When K2Ce(NO3)5(H2O)2 (at 1064.2 nm, d33, absolute value, uncertainty 0.10) is measured, the second-harmonic coefficient is 0.13 pm/V.